Experimental results

composition & method & standard entropy [cal/(mol K)] \\
\hline
Bi (metallic, 298 K) & experiment & 13.6 \\
CeO2 (298 K) & experiment & 14.88 \\
Cr2Te3 (298 K) & experiment & 49.87 \\
Pb(ReO4)2(H2O)2 (298 K) & experiment & 74 \\
CaCO3 (R-3c, calcite, 298.15 K) & experiment & 22.15 \\
C & experiment & 1.36 \\
Fe0.947O (wüstite, in equilibrium with iron, 298 K) & experiment & 14.05 \\
PbSO4 (II) & experiment & 35.2 \\
MnO (nonstoichiometric compound, 298 K) & experiment & 14.3 \\
ThS (298 K) & experiment & 16.68 \\
SiO2 (β-cristobalite, low-temperature form, below 523 K, 298 K) & experiment & 10.19 \\
CaHPO4 (298.15 K) & experiment & 26.62 \\